Laboratory data

Measurements on CdTe (zincblende) yield a static permittivity of 9.4.